Ta2Ge
Forbidden gap: 0 eV

KTaO3 (perovskite)
Forbidden gap: 3.57 eV

CoTa3S6
Forbidden gap: 0 eV

Y2Ta2O5N2
Forbidden gap: 2.2 eV